[lab-measured] GaSb (A5, high-pressure phase, 120 kbar, 77 K, annealed): superconducting temperature = 4.24 K
[lab-measured] V3Si (Pm-3n, film, A15, as-grown, undamaged): superconducting temperature = 16.8 K
[lab-measured] Li0.8Ti2.2O4 (Fd-3m, spinel): superconducting temperature = 11.2 K
[lab-measured] HgBa2Ca2Cu3O8 (1223, as synthesised, onset): superconducting temperature = 105 K
[lab-measured] ZrN (cubic): superconducting temperature = 10.4 K
[lab-measured] Gd0.5Yb0.5Ba2Cu3O7 (ceramic, orthorhombic YBa2Cu3O7-x type, oxygen content 7-x, x not stated; nominal composition): superconducting temperature = 87 K
[lab-measured] YBa2Cu3O6.95: superconducting temperature = 94 K
[lab-measured] Hg0.8Bi0.2Ba2Ca2Cu3O8 (1223, as synthesised, midpoint, nominal composition): superconducting temperature = 130 K
[lab-measured] YB6 (Pm-3m, CaB6 type, onset): superconducting temperature = 8.4 K
[lab-measured] HgBa2CuO4.055: superconducting temperature = 78.2 K
[lab-measured] CMo0.5Ta0.5: superconducting temperature = 7.7 K
[lab-measured] Tl2Ba2Ca2Cu3O10 (zero resistance, highest reproducible): superconducting temperature = 127 K